composition, source, breakdown field [MV/cm]
"Al2O3 (ceramic, 99% alumina substrate)", measured, 0.25
"SiC (F-43m, 3C, approximate)", measured, 1.8